The accepted value for the band gap of CdSb is 0.45 eV.

Take the band gap of InAs0.4Sb0.6 to be 0.1 eV.